compound & method & Curie temperature [K] \\
\hline
Ni (from scaling fit to critical-region magnetisation data) & experiment & 627.4 \\